SiO2 (amorphous, film, plasma CVD film, 200 nm thick) | lab-measured | breakdown field 10 MV/cm
AlN (film, partly amorphous (about 30% by volume) film on SiC, MIS capacitor, grown at 325 C) | lab-measured | breakdown field 6.8 MV/cm
Al2O3 (amorphous, film) | lab-measured | breakdown field 3 MV/cm
Ta2O5 (film) | lab-measured | breakdown field 6 MV/cm
AlN | lab-measured | breakdown field 1.4 MV/cm
SiC (6H, along c, 298 K) | lab-measured | breakdown field 3 MV/cm
Si3N4 (amorphous, film, LPCVD at 700-800 C, 4-8 at.% H) | lab-measured | breakdown field 10 MV/cm
PbTiO3 (film) | lab-measured | breakdown field 0.5 MV/cm
Si (Fd-3m, diamond, approximate value, 300 K) | lab-measured | breakdown field 0.3 MV/cm
Ge (approximate value, 298 K) | lab-measured | breakdown field 0.08 MV/cm
BiFeO3 (film, 40 nm film on Pt/Si) | lab-measured | breakdown field 0.5 MV/cm
PbZr0.95Ti0.05O3 (ceramic, 97% dense, static field) | lab-measured | breakdown field 0.075 MV/cm